## UMn2Si2
Measured results
Curie temperature: 377 K

## Y2.5La0.5Fe5O12
Measured results
Curie temperature: 558 K

## Fe1.4Ti0.6O3 (α (titanohematite))
Measured results
Curie temperature: 380 K

## Fe8Ni12Al3B6
Measured results
Curie temperature: 285 K

## Fe91Zr7B2 (amorphous, as-quenched ribbon, approximate)
Measured results
Curie temperature: 230 K

## Tb3CoFe3GeO12
Measured results
Curie temperature: 348 K

## Fe2B (I4/mcm, Al2Cu type)
Measured results
Curie temperature: 1013 K

## EuO (Fm-3m, rock-salt)
Measured results
Curie temperature: 70 K

## SrAl1.06Fe10.94O19 (polycrystal, M-type)
Measured results
Curie temperature: 690 K

## TbMn2Ge2 (low-temperature ferromagnetic phase; antiferromagnetic above this)
Measured results
Curie temperature: 95 K

## TlCrS2 (powder)
Measured results
Curie temperature: 125 K

## Y2Co7B3
Measured results
Curie temperature: 259 K

## Nd0.5Sr0.5MnO3 (Pnma, orthorhombic perovskite, ferromagnetic only above 115 K, antiferromagnetic below)
Measured results
Curie temperature: 263 K

## Fe (electromagnetic soft iron)
Measured results
Curie temperature: 1043 K

## Ni3B7O13I (boracite, weak ferromagnet, approximate)
Measured results
Curie temperature: 64 K

## NiCr1.5Fe0.5O4 (spinel)
Measured results
Curie temperature: 378 K